Experimental results

When Fe0.5Mn0.5WO4 (wolframite, octahedral Fe2+, for Fe, 298 K) is measured, the quadrupole splitting is 1.53 mm/s.
When Mg0.44Fe0.20Ca0.36SiO3 (augite, Fe2+ at M2 site, heated at 1000 C, for Fe, 77 K) is measured, the quadrupole splitting is 2.05 mm/s.
Researchers measured GdCo2B2 (I4/mmm, ThCr2Si2 type, for Gd) and found that its quadrupole splitting is 4.14 mm/s.
Researchers measured MgFeSiO4 (Pnma, powder, olivine, Fe2+ at M2, annealed at 800 C, for Fe, 573 K) and found that its quadrupole splitting is 2.59 mm/s.
When CaLaBa(Cu0.95Fe0.05)3O7 (P4/mmm, polycrystal, tetragonal, species C, chain site square pyramid, aged 12 years, for Fe, 298 K) is measured, the quadrupole splitting is 1.26 mm/s.
When SnF2 (α, for Sn, 298 K) is measured, the quadrupole splitting is 1.532 mm/s.
When FeS2 (Pa-3, powder, pyrite, mineral in coal, gamma-irradiated 284 Gy; isomer shift fixed in fit, for Fe, 90 K) is measured, the quadrupole splitting is 0.63 mm/s.
When FeSb2S4 (berthierite, octahedral Fe2+, for Fe, 298 K) is measured, the quadrupole splitting is 2.69 mm/s.
When FeOF (P42/mnm, rutile, paramagnetic state, for Fe) is measured, the quadrupole splitting is 1.18 mm/s.
When KAuBr4(H2O)2 (for Au, 4.2 K) is measured, the quadrupole splitting is 1.3 mm/s.
When SrFe12O19 (M-type hexaferrite, 12k octahedral site, for Fe, 298 K) is measured, the quadrupole splitting is 0.41 mm/s.
When BaFe10Mn2O19 (powder, hexaferrite, 4f2 site, magnetic sextet, for Fe, 300 K) is measured, the quadrupole splitting is 0.22 mm/s.
When Ca2Al2.2Fe0.8Si3O12(OH) (epidote, octahedral Fe3+, area fraction 0.08, for Fe, 298 K) is measured, the quadrupole splitting is 1.54 mm/s.
Researchers measured Y2Fe14B (16k2 site, for Fe, 298 K) and found that its quadrupole splitting is 0.08 mm/s.
Researchers measured SnCl3(PO2Cl2)(POCl3) (for Sn, 77 K) and found that its quadrupole splitting is 0.75 mm/s.
When FePO4 (P3121, α, trigonal, for Fe) is measured, the quadrupole splitting is 0.6 mm/s.
When EuFeO3 (for Fe, 298 K) is measured, the quadrupole splitting is 0.02 mm/s.
When EuBa2Fe0.03Cu2.97O7 (powder, doublet B, gamma ray parallel to aligned c axis, for Fe, 77 K) is measured, the quadrupole splitting is 0.62 mm/s.
Researchers measured FeAsS (arsenopyrite, for Fe, 300 K) and found that its quadrupole splitting is 1.05 mm/s.
When BaFe10.5Mn1.5O19 (powder, hexaferrite, 4f2 site, magnetic sextet, for Fe, 300 K) is measured, the quadrupole splitting is 0.2 mm/s.
Researchers measured FeSbO4 (powder, for Fe, 298 K) and found that its quadrupole splitting is 0.72 mm/s.
When FeOOH (C2/m, akaganeite (β), second of two fitted doublets, for Fe, 298 K) is measured, the quadrupole splitting is 0.94 mm/s.
Researchers measured YBa2Cu2.95Fe0.05O7 (component D-4 (Cu1 site); slow-cooled in air from 1193 K, oxygen content 7-x, for Fe, 298 K) and found that its quadrupole splitting is 1.6 mm/s.
When CaLaBaCu2.79Fe0.21O7 (P4/mmm, doublet E, Fe clusters in Cu(1) sites, for Fe, 298 K) is measured, the quadrupole splitting is 0.57 mm/s.
Researchers measured Fe2O3 (R-3c, hematite, magnetically split spectrum, for Fe, 298 K) and found that its quadrupole splitting is 0.24 mm/s.
When TeO2 (for Te, 80 K) is measured, the quadrupole splitting is 6.63 mm/s.
Researchers measured CaTi0.98Fe0.02O2.99 (tetrahedral site, for Fe, 295 K) and found that its quadrupole splitting is 1.2 mm/s.
When FeSiO3 (P21/c, powder, clinoferrosilite, M1 site, Fe2+, in diamond anvil cell at zero pressure, for Fe, 298 K) is measured, the quadrupole splitting is 2.638 mm/s.
When FeGa2O4 (Fd-3m, spinel, grey-green, 24 h in vacuum at 1000 °C, for Fe, 77 K) is measured, the quadrupole splitting is 2.7 mm/s.
Researchers measured (NH4)2FeF5(H2O) (paramagnetic state, for Fe) and found that its quadrupole splitting is 0.41 mm/s.
Researchers measured Fe3(PO4)2(OH)3(H2O)5 (ferristrunzite, Fe3+ outside the Fe(1) and Fe(2) chain sites, for Fe, 298 K) and found that its quadrupole splitting is 0.64 mm/s.
When Se0.98Te0.02 (amorphous, Te in mixed rings, for Te) is measured, the quadrupole splitting is 12.72 mm/s.